Values from experiment

[lab-measured] SiC (ceramic, engineering ceramic): thermal conductivity = 150 W/(m K)
[lab-measured] MgAl2O4 (ceramic, spinel, corrected to zero porosity, 1473 K): thermal conductivity = 5.442 W/(m K)
[lab-measured] SiC (ceramic, sintered, mean over range, 300 to 1260 K): thermal conductivity = 60 W/(m K)
[lab-measured] Pb (600 K): thermal conductivity = 31.4 W/(m K)
[lab-measured] Fe (near room temperature): thermal conductivity = 80.2 W/(m K)
[lab-measured] Cu (RRR 100, 293 K): thermal conductivity = 398 W/(m K)
[lab-measured] C (Fd-3m, diamond, type IIa diamond, 450 K): thermal conductivity = 1250 W/(m K)
[lab-measured] W (bcc, 293 K): thermal conductivity = 170 W/(m K)
[lab-measured] FeO (wustite, 473 K): thermal conductivity = 9.5 W/(m K)
[lab-measured] Mo (293 K): thermal conductivity = 146 W/(m K)
[lab-measured] Pb0.94Mn0.06Te (total, n-type doped, 298 K): thermal conductivity = 1.36 W/(m K)
[lab-measured] Al2O3 (ceramic, α, Lucalox, translucent, small MgO addition): thermal conductivity = 37.7 W/(m K)